BaSnO3 (ceramic, perovskite, at 1 MHz, 293 K) | experimental | static permittivity 20
ReSi2 (approximate, extrapolated from room-temperature reflectivity, free-carrier contribution subtracted, 0 K) | experimental | static permittivity 70
CdSe (wurtzite, clamped, along c) | experimental | static permittivity 10.2
CaO (298 K) | experimental | static permittivity 12.2
KTa0.988Nb0.012O3 (2 K) | experimental | static permittivity 11500
Ba0.46Sr0.54ZrO3 (ceramic, at 5 GHz, 293 K) | experimental | static permittivity 34.7
BN (amorphous, film, glow discharge deposited, hexagonal-like bonds) | experimental | static permittivity 6.5
Si3N4 (amorphous, film, sputtered film) | experimental | static permittivity 6.5